Measured properties

As measured, Na0.99Rb0.01Cl (NaCl doped with 1% Rb, 85 K) is found to have a linear thermal expansion coefficient of 22 10⁻⁶/K.
As measured, Ti (298 to 473 K) is found to have a linear thermal expansion coefficient of 9.1 10⁻⁶/K.
As measured, Pr (α, along a, 298 K) is found to have a linear thermal expansion coefficient of 4.5 10⁻⁶/K.
Pt0.8Ir0.2 (273.15 to 1773.15 K) was studied experimentally, and its linear thermal expansion coefficient equals 10.33 10⁻⁶/K.
Mg2SiO4 (ceramic, forsterite, 298 to 473 K) was studied experimentally, and its linear thermal expansion coefficient equals 10 10⁻⁶/K.
SrHfO3 (ceramic, orthorhombic perovskite, average linear, 300 to 1100 K) was studied experimentally, and its linear thermal expansion coefficient equals 11.3 10⁻⁶/K.
Al2O3 (ceramic, 99.9% Al2O3, 298 to 773 K) was studied experimentally, and its linear thermal expansion coefficient equals 7.4 10⁻⁶/K.
As measured, C (graphite, 800 K) is found to have a linear thermal expansion coefficient of 8.1 10⁻⁶/K.
Sr5(VO4)3F was studied experimentally, and its linear thermal expansion coefficient equals 10 10⁻⁶/K.
As measured, MoC (hexagonal) is found to have a linear thermal expansion coefficient of 5.76 10⁻⁶/K.
Cd (100 K) was studied experimentally, and its linear thermal expansion coefficient equals 26 10⁻⁶/K.
Au0.177Cu0.823 (273 to 593 K) was studied experimentally, and its linear thermal expansion coefficient equals 15.8 10⁻⁶/K.